compound, source, melting point [°C]
Ti3P (incongruent), measured, 1760
"BaBr2 (Pnma, orthorhombic)", measured, 850
Cs3ScCl6, measured, 814
CoTiO3 (ilmenite), measured, 1463
Ga3As4S9 (incongruent), measured, 750
OsF6, measured, 33.4
H3BO3 (triclinic), measured, 169
V2O3, measured, 1957
PbS, measured, 1140
IrSi3, measured, 1260
"Cs2S6 (P-1, triclinic)", measured, 185
"Cd(ClO4)2(H2O)2 (α, congruent, hydrate in water system)", measured, 157.9
YbPO4, measured, 2150
Cu2O (cubic), measured, 1235
"Y3Sc2Ga3O12 (Ia-3d, garnet, Nd,Cr-doped laser crystal)", measured, 1810
POF2Br, measured, -84.8
In (bct), measured, 157
"CuGaSe2 (incongruent, peritectic reaction)", measured, 1090
"Ag2FePbTe4 (orthorhombic, congruent)", measured, 627
KICl4 (in sealed tube), measured, 115
"ZrO2 (Fm-3m, cubic fluorite, approximate)", measured, 2700
FOSO2F, measured, -158.5
CaFe2O4 (orthorhombic), measured, 1250
Na3SbS3, measured, 600